Reported measurements

- NaCl (at about 100 MHz): static permittivity (lab-measured) 5.6
- CaSO4 (anhydrite, field along vibration direction of least refractive index, least principal value): static permittivity (lab-measured) 5.65